The band gap of Nb3Se5Cl7 is around 1.49 eV.

The band gap in Sr2FeNbO6 amounts to about 2.06 eV.